Values from experiment

compound & method & density [g/cm³] \\
\hline
Al2SiO5 (sillimanite) & experiment & 3.24 \\
NaNbO3 (perovskite type) & experiment & 4.556 \\
SrCl2(H2O)6 (specific gravity) & experiment & 1.964 \\
TiC0.98 (298 K) & experiment & 4.92 \\
NO2ClO4 (solid) & experiment & 2.22 \\
Al8Fe2Si (P63/mmc, α, hexagonal) & experiment & 3.58 \\
Al2O3 (crystal specific gravity) & experiment & 3.96 \\
CuF2(H2O)2 & experiment & 2.934 \\
Fe2O3 (hematite, given as specific gravity) & experiment & 5.2 \\
ZnAl2O4 (293 K) & experiment & 4.58 \\
Fe3O4 (Fd-3m, magnetite) & experiment & 5.175 \\
MnWO4 (P2/c, hübnerite, measured specific gravity) & experiment & 7.12 \\